Measured properties

Cs (cI2, 298 K) was studied experimentally, and its unit cell equals a = 6.141 Å.

As measured, KAlSi3O8 (microcline (triclinic, ordered)) is found to have a unit cell of a = 8.57 Å, b = 12.98 Å, c = 7.22 Å.

As measured, TbTe (Fm-3m, NaCl type) is found to have a unit cell of a = 6.102 Å.

K3TlF6 (Fd-3) was studied experimentally, and its unit cell equals a = 17.86 Å.

As measured, Ca5(VO4)3Cl (P63/m, powder, apatite (vanadinite)) is found to have a unit cell of a = 10.143 Å, c = 6.778 Å.

As measured, LiF is found to have a unit cell of a = 4.01 Å.

AgSbS2 (miargyrite) was studied experimentally, and its unit cell equals a = 13.17 Å, b = 4.39 Å, c = 12.83 Å.

As measured, FeI2 (P-3m1, CdI2 type, 298 K) is found to have a unit cell of a = 4.03 Å, c = 6.75 Å.

As measured, NpMo6Se8 (R-3, rhombohedral, hexagonal axes) is found to have a unit cell of a = 9.45 Å, c = 11.91 Å.

As measured, ReCl5 (monoclinic) is found to have a unit cell of a = 9.26 Å, b = 11.562 Å, c = 12.039 Å.

HoCoSn (TiNiSi type) was studied experimentally, and its unit cell equals a = 7.154 Å, b = 4.503 Å, c = 7.461 Å.

SmNiGa2 (NdNiGa2 type) was studied experimentally, and its unit cell equals a = 4.156 Å, b = 17.53 Å, c = 4.093 Å.

Mg2TiO4 (Fd-3m, spinel, quenched from 1500 C) was studied experimentally, and its unit cell equals a = 8.445 Å.

ZrC (cubic, 298 K) was studied experimentally, and its unit cell equals a = 4.696 Å.

As measured, TaC (Fm-3m, halite type) is found to have a unit cell of a = 4.457 Å.

As measured, HoSb (Fm-3m, NaCl type) is found to have a unit cell of a = 6.131 Å.

As measured, Cd(OH)N3 (α) is found to have a unit cell of c = 7.1 Å.

As measured, ScAlZn4O7 (P63/mmc, (1,4)-type) is found to have a unit cell of a = 3.243 Å, c = 32.55 Å.

As measured, Na2CsC60 (fcc, sample 2 of 2, same nominal composition) is found to have a unit cell of a = 14.176 Å.

NaBa2SnS4Cl (tetragonal) was studied experimentally, and its unit cell equals a = 8.216 Å, c = 14.302 Å.

As measured, GdFe10V2 (I4/mmm, ThMn12 type) is found to have a unit cell of a = 8.518 Å, c = 4.778 Å.

As measured, NaZnF3 (GdFeO3 type) is found to have a unit cell of a = 5.415 Å, b = 5.587 Å, c = 7.775 Å.

As measured, Fe2Nb (P63/mmc, C14 (MgZn2 type)) is found to have a unit cell of a = 4.83 Å, c = 7.88 Å.

As measured, BP ((111) face) is found to have a unit cell of a = 4.536 Å.